Laboratory data

## Al2O3 (alumina, at 100 MHz)
Experimental results
static permittivity: 9.8

## SiO2 (amorphous, fused quartz, at 60 Hz, approximate)
Experimental results
static permittivity: 3.8

## Ca0.6Sm0.2667TiO3 (ceramic, at microwave frequency)
Experimental results
static permittivity: 101

## LaAlO3 (film, 9.8 nm film grown by ALD on silicon)
Experimental results
static permittivity: 13